composition	refractive index (experimental)
CaB2Si2O8 (at 589 nm, danburite, natural mineral)	1.63
AlSb (high-frequency optical limit)	3.14